Values from experiment

Zn(ClO4)2(H2O)6 (orthorhombic) by measurement -> density 2.26 g/cm³
NaAlSi2O6(H2O) (analcite, 298 K) by measurement -> density 2.258 g/cm³